Researchers measured Co and found that its resistivity is 6.242 μΩ cm.
Researchers measured Au (pure, drawn, 293 K) and found that its resistivity is 2.4 μΩ cm.
When SrIrO3 (ceramic, sintered, 300 K) is measured, the resistivity is 4000 μΩ cm.
When Cr (bcc) is measured, the resistivity is 13.1 μΩ cm.
Researchers measured HfC (face-centred cubic) and found that its resistivity is 37 μΩ cm.
Researchers measured Al (bulk) and found that its resistivity is 2.8 μΩ cm.
When MoSi2 (293 K) is measured, the resistivity is 22 μΩ cm.
Researchers measured Ru (100 K) and found that its resistivity is 1.36 μΩ cm.
Researchers measured Cu0.48Ni0.52 (50 mass% Ni solid solution, 298 K) and found that its resistivity is 47 μΩ cm.
Researchers measured Co (film) and found that its resistivity is 12 μΩ cm.
Researchers measured Al0.945Mg0.055 (polycrystal, 400 K) and found that its resistivity is 6.51 μΩ cm.
Researchers measured NiSi2 (film, annealed, approximate value) and found that its resistivity is 50 μΩ cm.